Values from experiment

Experiments find that V(H2O)6SO4 (for V, 90 K) has an effective paramagnetic moment of 3.73 μB.
Experiments find that (NH4)2V(H2O)6(SO4)2 (for V, 300 K) has an effective paramagnetic moment of 3.76 μB.